| composition | refractive index, lab-measured |
|---|---|
| CaTiSiO5 (at 589 nm, sphene, single value) | 1.91 |
| SiO2 (P41212, at 589 nm, cristobalite, in the basal plane) | 1.487 |
| CaMgSiO4 (at 589 nm, monticellite, greatest principal value) | 1.68 |
| K2S5O6(H2O)1.5 (Pbcn, at 589 nm, orthorhombic, greatest principal value) | 1.658 |